{"formula": "SrRuO3 (300 K)", "source": "experimental", "resistivity [μΩ cm]": 280}
{"formula": "Cu (film, CVD film, deposited at 150-200 C)", "source": "experimental", "resistivity [μΩ cm]": 2}
{"formula": "Nb4AlC3 (ceramic, spark plasma sintered, under 6 wt% Nb2AlC and Al3Nb impurities, 298 K)", "source": "experimental", "resistivity [μΩ cm]": 44}
{"formula": "Au0.2648Pd0.7352 (273 K)", "source": "experimental", "resistivity [μΩ cm]": 25}
{"formula": "As (in the basal plane, 293 K)", "source": "experimental", "resistivity [μΩ cm]": 26}
{"formula": "Bi (conductivity, pure, 85.7 K)", "source": "experimental", "resistivity [μΩ cm]": 41}
{"formula": "C (graphite, conductivity, imperfect natural crystal, along c, 298 K)", "source": "experimental", "resistivity [μΩ cm]": 10000}
{"formula": "Fe (ideal resistivity, 250 K)", "source": "experimental", "resistivity [μΩ cm]": 7.5}
{"formula": "CuZn", "source": "experimental", "resistivity [μΩ cm]": 5}
{"formula": "Cs (293 K)", "source": "experimental", "resistivity [μΩ cm]": 21}
{"formula": "Mn (γ)", "source": "experimental", "resistivity [μΩ cm]": 40}
{"formula": "Ni0.468Fe0.532 (48 wt% Ni, magnetic field annealed)", "source": "experimental", "resistivity [μΩ cm]": 48}
{"formula": "C (film, graphite, conductivity of film graphitised at 3000 C from 12.5 um polyimide, in the basal plane)", "source": "experimental", "resistivity [μΩ cm]": 42}
{"formula": "Mo2C (hexagonal)", "source": "experimental", "resistivity [μΩ cm]": 100}
{"formula": "Ag (printed as conductivity, 273 K)", "source": "experimental", "resistivity [μΩ cm]": 1.5}
{"formula": "Ti (473 K)", "source": "experimental", "resistivity [μΩ cm]": 88}
{"formula": "Gd0.73Mg0.27 (amorphous, 298 K)", "source": "experimental", "resistivity [μΩ cm]": 191}
{"formula": "C (graphite, conductivity, approximate value, in the basal plane, 298 K)", "source": "experimental", "resistivity [μΩ cm]": 33}
{"formula": "KC8 (stage-1 graphite intercalate, in the basal plane, 300 K)", "source": "experimental", "resistivity [μΩ cm]": 9.1}
{"formula": "CoSi", "source": "experimental", "resistivity [μΩ cm]": 149}
{"formula": "Cu0.046Ni0.954 (5 wt% Cu, 300 K)", "source": "experimental", "resistivity [μΩ cm]": 13}
{"formula": "Bi2Ir2O7 (Fd-3m, pyrochlore, 300 K)", "source": "experimental", "resistivity [μΩ cm]": 1500}
{"formula": "Ag0.297Pd0.703 (400 K)", "source": "experimental", "resistivity [μΩ cm]": 42}
{"formula": "Zn (approximate value, technical metal, 293 K)", "source": "experimental", "resistivity [μΩ cm]": 6.3}
{"formula": "Pb (conductivity, approximate, 293 K)", "source": "experimental", "resistivity [μΩ cm]": 20}
{"formula": "Fe0.512Ni0.488 (50 wt% Fe, 100 K)", "source": "experimental", "resistivity [μΩ cm]": 12}
{"formula": "Mg (high purity, given as conductivity, 300 K)", "source": "experimental", "resistivity [μΩ cm]": 4.4}
{"formula": "Nb (Im-3m, bcc, 293 K)", "source": "experimental", "resistivity [μΩ cm]": 14}
{"formula": "Ta2AlC (ceramic)", "source": "experimental", "resistivity [μΩ cm]": 26}
{"formula": "Al (polycrystal, annealed wire, 99.5% purity, 293 K)", "source": "experimental", "resistivity [μΩ cm]": 2.8}
{"formula": "Na (electrical conductivity)", "source": "experimental", "resistivity [μΩ cm]": 4.2}
{"formula": "HfC (Fm-3m, rocksalt, 298 K)", "source": "experimental", "resistivity [μΩ cm]": 67}